composition & method & Abbe number \\
\hline
C (Fd-3m, diamond) & experiment & 54.5 \\
ZnS (infrared Abbe number, 3-5 um band) & experiment & 110 \\